## EuAl2Se4 (orthorhombic)
Measured results
density: 4.8 g/cm³

## Fe2O3 (hematite)
Measured results
density: 5.1 g/cm³